compound & method & heat of fusion [kJ/mol] \\
\hline
NaBF4 (monoclinic) & experiment & 13.6 \\
PSBr3 (Pa-3, sublimation minus vaporisation heat) & experiment & 10.59 \\